Laboratory data

composition, source, refractive index
"CaSiO3 (at 589 nm, wollastonite, mean index of biaxial crystal)", experimental, 1.635
"Rb2Ni(SO4)2(H2O)6 (at 535 nm, greatest principal value)", experimental, 1.5078
"Mg(PO3)2 (amorphous, at 546.1 nm)", experimental, 1.4974
"CaAl6(PO4)4(OH)8(H2O)8 (at 589 nm, coeruleolactite)", experimental, 1.58
"VO(OH)2 (at 589 nm, duttonite, mineral optical data)", experimental, 1.9
AgBr (infrared window material), experimental, 2.2
"Ca8(B6O11)3Cl4(H2O)4 (P1, at 589 nm, parahilgardite, middle principal value)", experimental, 1.636
"CaCO3(H2O)6 (at 589 nm, monoclinic, middle principal value)", experimental, 1.535
"KH2PO4 (at 589 nm, tetragonal, greatest principal value)", experimental, 1.51
RbBr (at 589.3 nm), experimental, 1.55
"GaN (at 1240 nm, hexagonal)", experimental, 2.33
NH4H2PO4 (in the basal plane), experimental, 1.5065
CsBr, experimental, 1.67
"Ca2SiO4 (at 589 nm, β (larnite), monoclinic, least principal value)", experimental, 1.717
"SiO2 (amorphous, at 400 nm, typical fused quartz, 298 K)", experimental, 1.47
"K2Ca23Si12O48 (at 589 nm, middle principal value)", experimental, 1.699
"HgI2 (at 589 nm, red, in the basal plane, 298 K)", experimental, 2.748
"K6Gd4(SO4)9(H2O)8 (at 589 nm, least principal value)", experimental, 1.54
"HgS (at 2000 nm, rhombohedral, in the basal plane, 298 K)", experimental, 2.6305
"Cr (at 589 nm, 300 K)", experimental, 3.33
"Na2HAsO4(H2O)12 (at 535 nm, monoclinic, greatest principal value)", experimental, 1.4545
"Ca3Al2(SiO4)3 (polycrystal, at 589 nm, grossular)", experimental, 1.74
"NH4B5O8(H2O)4 (at 589 nm, greatest principal value)", experimental, 1.486
"KMgSO4Cl(H2O)2.75 (C2/m, at 589 nm, kainite, middle principal value)", experimental, 1.505